BaFe18O27 (W-type hexaferrite, uniaxial constant K1' of hexagonal crystal, 298 K) | lab-measured | magnetic anisotropy constant 0.3 MJ/m³
Co (P63/mmc, hcp, K1 (Ku1), minor fcc phase present) | lab-measured | magnetic anisotropy constant 0.41 MJ/m³